{"formula": "BaFe10.5Mn1.5O19 (powder, hexaferrite, 12k site, component 1, for Fe, 300 K)", "source": "lab-measured", "hyperfine field [T]": 41.2}
{"formula": "Fe2Zr (for Fe, 298 K)", "source": "lab-measured", "hyperfine field [T]": 19}
{"formula": "Fe7(Se0.90Te0.10)8 (average over all sites, for Fe, 128 K)", "source": "lab-measured", "hyperfine field [T]": 22}
{"formula": "Fe (dilute impurity in iron host, for Sb)", "source": "lab-measured", "hyperfine field [T]": 23.4}
{"formula": "BaFe12O19 (P63/mmc, polycrystal, magnetoplumbite, 4f2 octahedral site, for Fe, 298 K)", "source": "lab-measured", "hyperfine field [T]": 51.21}
{"formula": "La2Fe14B (mean over Fe sites, for Fe, 4.2 K)", "source": "lab-measured", "hyperfine field [T]": 33.5}
{"formula": "SrFe12O19 (M-type hexaferrite, 4f2 octahedral site, for Fe, 298 K)", "source": "lab-measured", "hyperfine field [T]": 51.9}
{"formula": "BaFe10.5Mn1.5O19 (powder, hexaferrite, 12k site, component 2, for Fe, 300 K)", "source": "lab-measured", "hyperfine field [T]": 39.2}
{"formula": "Fe1.7Al0.3O3 (Al-hematite, rhombohedral solid solution, 15 mol% Al, for Fe, 298 K)", "source": "lab-measured", "hyperfine field [T]": 50.3}
{"formula": "Fe3O4 (Fd-3m, inverse spinel, B-site Fe2.5+, for Fe, 298 K)", "source": "lab-measured", "hyperfine field [T]": 45.7}
{"formula": "Ni (dilute 59Co impurity in Ni host, negative sign, for Co)", "source": "lab-measured", "hyperfine field [T]": 12.13}
{"formula": "YCo3FeB (6i2 site, for Fe, 78 K)", "source": "lab-measured", "hyperfine field [T]": 15.9}
{"formula": "FeSn (P6/mmm, B35, average over sextets, for Fe, 180 K)", "source": "lab-measured", "hyperfine field [T]": 14}
{"formula": "Fe0.68Al0.17Si0.15 (powder, bcc disordered, mean of distribution, mechanically alloyed 36 h, nanocrystalline, for Fe)", "source": "lab-measured", "hyperfine field [T]": 19.1}
{"formula": "Sm3Fe24Cr5 (average over Fe sites, for Fe, 4.2 K)", "source": "lab-measured", "hyperfine field [T]": 20}
{"formula": "Fe2O3 (R-3c, powder, hematite, natural sample, for Fe, 298 K)", "source": "lab-measured", "hyperfine field [T]": 51.5}